Task: give the experimental result for Li (cubic, from single-crystal elastic constants, 78 K).
Answer: bulk modulus 13.3 GPa

Task: give the experimental result for PbO2.
Answer: bulk modulus 170 GPa

Task: give the experimental result for Ca0.68Na3.32Al3.51Si8.49O24(CO3)0.17Cl0.83 (scapolite, isothermal, linear P-V fit).
Answer: bulk modulus 60 GPa

Task: give the experimental result for KI (from single-crystal elastic constants, 298 K).
Answer: bulk modulus 12.3 GPa

Q: What bulk modulus has been measured for V2GeC (MAX 211)?
A: 165 GPa.

Q: What bulk modulus has been measured for La (P63/mmc, dhcp)?
A: 24.3 GPa.

Task: give the experimental result for CeB6 (200 K).
Answer: bulk modulus 168 GPa

Task: give the experimental result for PdCoO2 (delafossite, 3rd-order Birch-Murnaghan fit to 10 GPa).
Answer: bulk modulus 224 GPa